Experimental results

composition	unit cell (experimental)
CuInSe2 (I-42d, chalcopyrite, 298 K)	a = 5.785 Å, c = 11.56 Å